Experiments find that Ca(BH4)2(H2O) has a unit cell of a = 8.2 Å, b = 5.837 Å, c = 11.851 Å.